By experiment, one obtains for Ni a heat of fusion of 17 kJ/mol.
By experiment, one obtains for Li2CO3 a heat of fusion of 45 kJ/mol.
Measurements on GdF3 yield a heat of fusion of 52 kJ/mol.
Measurements on SnI4 yield a heat of fusion of 19 kJ/mol.
By experiment, one obtains for InAs (cubic) a heat of fusion of 77 kJ/mol.
By experiment, one obtains for CeBr3 (P63/m) a heat of fusion of 52 kJ/mol.
Measurements on Al2Br6 yield a heat of fusion of 23 kJ/mol.
Measurements on CaSiO3 (pseudo-wollastonite (α)) yield a heat of fusion of 57 kJ/mol.